Experiment gives CaSO4 (Dy-doped phosphor) a density of 2.95 g/cm³.
Experiments find that PbO (red, tetragonal, high purity, occluded air removed in vacuo) has a density of 9.27 g/cm³.
Experiments find that As30Se50Te20 (amorphous) has a density of 5.07 g/cm³.
Experiments find that Zn (specific gravity) has a density of 7.1 g/cm³.
Experiment gives Mn5C2 a density of 7.36 g/cm³.
Experiments find that Lu (hcp) has a density of 9.74 g/cm³.
Experiment gives Mg3As2 (Mn2O3 type) a density of 3.148 g/cm³.
Experiments find that ZnGa2Te4 (I-4, defect chalcopyrite, structure assignment uncertain) has a density of 5.67 g/cm³.
Experiment gives Be12V (298 K) a density of 2.39 g/cm³.
Experiments find that UB2 has a density of 12.692 g/cm³.
Experiment gives Gd a density of 7.861 g/cm³.
Experiment gives Pt0.85Ir0.15 a density of 21.4 g/cm³.
Experiments find that Y3Al5O12 (Ia-3d, garnet) has a density of 4.54 g/cm³.
Experiment gives PbTeO3 (triclinic) a density of 7.356 g/cm³.
Experiment gives Na2Se (298 K) a density of 2.62 g/cm³.
Experiment gives S (specific gravity) a density of 2.1 g/cm³.